Laboratory data

composition & method & saturation moment per atom [μB] \\
\hline
TmNiAl (Fe2P type, printed per rare-earth atom) & experiment & 1.57 \\
Fe2N (ζ) & experiment & 0.033 \\
Ni0.74Ti0.24Fe2.02O4 (Fd-3m, spinel, 10 K) & experiment & 0.2071 \\
CrS1.19 (P63/mmc, NiAs type) & experiment & 0.0502 \\
Y2Fe17 & experiment & 1.8 \\
MnFeCrO4 (spinel, 4 K) & experiment & 0.0357 \\
Co (Im-3m, film, bcc, 35.7 nm film on GaAs(110)) & experiment & 1.53 \\
Co0.1Ni0.6Fe2.3O4 (10 K) & experiment & 0.4234 \\
Gd (extrapolated to 0 K, 0 K) & experiment & 7.56 \\
Mn1.01Fe1.99O3.999 (extrapolated to 0 K, 0 K) & experiment & 0.654 \\
CuFe2O4 (Fd-3m, mixed spinel, spontaneous magnetisation at 0 K, 0 K) & experiment & 0.186 \\
Er3Fe5O12 (Ia-3d, garnet) & experiment & 0.52 \\
Sr2IrO4 (K2NiF4 type, weak ferromagnetism of canted antiferromagnet) & experiment & 0.02 \\
CuCr2Te4 (Fd-3m, normal spinel) & experiment & 0.704 \\
Th6Mn23H30 (hydrogen content approximate) & experiment & 0.31 \\
La0.4Eu0.3Ba0.3MnO3 (R-3c, polycrystal, rhombohedral) & experiment & 0.756 \\
HgCr2S4 (spinel) & experiment & 0.764 \\
Zn0.7Co0.3O (film) & experiment & 0.0255 \\
Ni3Mn (disordered fcc, disordered, extrapolated to 0 K, approximate, 0 K) & experiment & 0.1 \\
Rh2NiSn (in 66 kOe, 4.2 K) & experiment & 0.15 \\
Sr1.76La0.16Ba0.08FeMoO6 (I4/m, polycrystal, tetragonal double perovskite, 11.8% Fe/Mo antisite disorder) & experiment & 0.333 \\
Mg1.1Fe1.8Ti0.1O4 (Fd-3m, polycrystal, spinel, slowly cooled from 1200 C) & experiment & 0.14 \\
Ti0.95Fe0.05O2 (I41/amd, film, anatase, vacuum annealed, oxygen deficient, on sapphire) & experiment & 0.00767 \\